According to lab measurements, Al2O3 (ceramic, 99.8% Al2O3, 0.2% MgO, 96% dense, 293 K) has a Young's modulus of 373 GPa.
In the laboratory, C (Fd-3m, polycrystal, diamond, CVD) shows a Young's modulus of 1180 GPa.
According to lab measurements, H2O (ice, length normal to freezing surface, along c, 264 K) has a Young's modulus of 9.29 GPa.
According to lab measurements, Be2C (ceramic, hot pressed, 92% dense, 90-96% pure, 1366 K) has a Young's modulus of 206 GPa.